Measured properties

| formula | cohesive energy [kcal/mol], experimental |
|---|---|
| Rb (heat of sublimation) | 21 |
| BeS (F-43m, zincblende) | 201 |
| Na (heat of atomization at 0 K, 0 K) | 26 |
| C (Fd-3m, diamond, sublimation energy to atomic vapour) | 171 |
| Cd (hcp, sublimation enthalpy to monatomic gas, 298.15 K) | 27 |
| TiO2 (total bonding energy per mole of formula units) | 456 |
| B (heat of atomization at 25 C, 298 K) | 141 |
| Ni (heat of vaporization to atoms) | 102 |
| Sn (β (tetragonal), enthalpy of atomization, 298 K) | 72 |
| Cs (standard enthalpy of atomization at 298 K, 298 K) | 19 |
| Rh (heat of sublimation, 298 K) | 138 |
| Si (heat of atomization from standard state, 298 K) | 110 |
| CsCl (298 K) | 154 |
| CsF (Fm-3m, rock-salt) | 164 |
| Cd (atomization energy) | 27 |
| C (enthalpy of atomisation from the standard state at 298 K, 298 K) | 171 |
| PbI2 (P-3m1, CdI2 type) | 140 |
| W (heat of atomization at 25 C, 298 K) | 200 |
| La (sublimation enthalpy at 298 K, 298 K) | 100 |
| Ni (standard enthalpy of atomization at 298 K, 298 K) | 102 |
| P (298 K) | 79 |
| Zr (enthalpy of atomisation at 298 K, 298.15 K) | 148 |
| S | 66 |
| K (sublimation enthalpy to monatomic gas at 298 K, 298 K) | 21 |